BaZn(TeO3)Cl2's energy gap is approximately 4.48 eV.

ZnSe's energy gap is approximately 2.7 eV.